Measured properties

compound & method & heat capacity [J/(mol K)] \\
\hline
Cd (mean value, about room temperature to 100 C) & experiment & 25.4 \\